Reported measurements

Measurements on Fe0.651Ni0.349 (polycrystal, 298 K) yield a bulk modulus of 99.4 GPa. By experiment, one obtains for Mo (293 K) a bulk modulus of 261 GPa. Measurements on CaF2 yield a bulk modulus of 77.4 GPa. Measurements on ThS (Fm-3m, NaCl type, isothermal, average of Murnaghan and Birch fits) yield a bulk modulus of 145 GPa. By experiment, one obtains for Na (293 K) a bulk modulus of 6.3 GPa. Measurements on CuBr yield a bulk modulus of 38.7 GPa. Measurements on Cr yield a bulk modulus of 160.2 GPa. Measurements on TlBr (from single-crystal elastic constants, 300 K) yield a bulk modulus of 22.4 GPa. Measurements on Co (hcp, 298 K) yield a bulk modulus of 191 GPa. By experiment, one obtains for LiH (adiabatic, 77 K) a bulk modulus of 33.1 GPa. By experiment, one obtains for YbH2 (Pnma, orthorhombic Pnma, Murnaghan equation of state) a bulk modulus of 40.2 GPa. Measurements on SiO2 (quartz) yield a bulk modulus of 36.6 GPa. By experiment, one obtains for CaSiO3 (perovskite, third-order Birch-Murnaghan fit) a bulk modulus of 246 GPa. Measurements on Ti (300 K) yield a bulk modulus of 105.1 GPa. Measurements on NaAlSi3O8 (low albite) yield a bulk modulus of 55 GPa. Measurements on Ag (298 K) yield a bulk modulus of 99.047 GPa. Measurements on NH4I (8-coordinate, 8-coordinate polymorph) yield a bulk modulus of 18.8 GPa. By experiment, one obtains for Ne (solid, 4 K) a bulk modulus of 1 GPa. By experiment, one obtains for Cu (approximate) a bulk modulus of 140 GPa. Measurements on Fe3Al2(SiO4)3 (almandine, from single-crystal elastic constants) yield a bulk modulus of 180.1 GPa. By experiment, one obtains for CuH (298 K) a bulk modulus of 72.5 GPa. Measurements on Au (Vinet fit, 300 K) yield a bulk modulus of 167 GPa. By experiment, one obtains for ReO3 (low-pressure phase, below 0.4 GPa) a bulk modulus of 192 GPa. By experiment, one obtains for MgSiO3 (perovskite, K' fixed at 4) a bulk modulus of 254 GPa.